Laboratory data

When CdS (P63mc, wurtzite, low-temperature limit, calorimetric) is measured, the Debye temperature is 215 K.